compound	electron mobility (experimental) [cm²/(V s)]
InP (F-43m, film, zincblende, epitaxial, 77 K)	18000